Measured properties

- Sr10(PO4)6Cl2 (P63/m, apatite): unit cell (experimental) c = 7.189 Å
- RbCs2C60 (fcc): unit cell (experimental) a = 14.56 Å
- Ce2Te3 (I-43d, Th3P4-defect structure): unit cell (experimental) a = 9.539 Å
- Rb2Cr2O7 (triclinic): unit cell (experimental) a = 13.554 Å, b = 7.64 Å, c = 7.735 Å
- DyVO4 (I41/amd, ZrSiO4 type): unit cell (experimental) a = 7.09 Å, c = 6.27 Å
- CrRh2Se4 (monoclinic, 298 K): unit cell (experimental) a = 6.278 Å, b = 3.612 Å
- Ba2GeS4 (orthorhombic): unit cell (experimental) b = 6.875 Å
- NiMgSiO4 (powder, olivine, Pbnm setting, partly ordered Ni/Mg, 298 K): unit cell (experimental) a = 4.736 Å, b = 10.168 Å, c = 5.94 Å
- NH4ReO4 (I41/a, scheelite): unit cell (experimental) a = 5.871 Å, c = 12.942 Å
- AsSbS3 (getchellite): unit cell (experimental) a = 11.87 Å, b = 9.03 Å, c = 10.14 Å
- Cu0.05Mg0.95Cr2O4 (Fd-3m, polycrystal, spinel): unit cell (experimental) a = 8.34 Å
- In2Se3 (β, wurtzite type): unit cell (experimental) a = 7.11 Å, c = 19.3 Å